Values from experiment

Mn (δ) by measurement -> melting point 1244 °C
SOBr2 by measurement -> melting point -50 °C
F2 (solid) by measurement -> melting point -219.76 °C
Cu3SbSe4 (sphalerite type) by measurement -> melting point 448 °C
Mn(ClO4)2(H2O)4 by measurement -> melting point 155 °C
GaP (F-43m, zinc blende) by measurement -> melting point 1470 °C
B12C3 (boron carbide type) by measurement -> melting point 2430 °C
CoAl2O4 by measurement -> melting point 1960 °C
KCdCl3 (Pnma, E24) by measurement -> melting point 431 °C
PbO (massicot, approximate) by measurement -> melting point 885 °C
BaTiSiO5 by measurement -> melting point 1398 °C
PbB4O7 (orthorhombic) by measurement -> melting point 775 °C
V5Si3 by measurement -> melting point 2010 °C
SeF4 by measurement -> melting point -13.2 °C
Gd2SiO5 (P21/c, Ce-doped) by measurement -> melting point 1900 °C
Hg2I2 by measurement -> melting point 290 °C
H2S4 by measurement -> melting point -85 °C
CdSiO3 by measurement -> melting point 1240 °C
BiBr3 by measurement -> melting point 219 °C
TaBr4 (orthorhombic) by measurement -> melting point 392 °C
Y3Al5O12 (garnet, solidification point) by measurement -> melting point 1930 °C
H2SeO3 by measurement -> melting point 66.5 °C
TeF6 by measurement -> melting point -36 °C
S (yellow) by measurement -> melting point 114.5 °C
CuSbS2 (Pnma, chalcostibite) by measurement -> melting point 542 °C
Sc2O3 (cubic) by measurement -> melting point 2489 °C
Ni3Sn4 (C2/m, Ni3Sn4 type, incongruent, peritectic) by measurement -> melting point 798 °C
Tl2SnSe3 (congruent) by measurement -> melting point 459 °C
Pb(Cd0.5W0.5)O3 (perovskite, approximate value) by measurement -> melting point 860 °C
Re5Si3 (I4/mcm, D8m, W5Si3 type) by measurement -> melting point 1920 °C
CdS by measurement -> melting point 1480 °C
Nb2O5 (approximate) by measurement -> melting point 1460 °C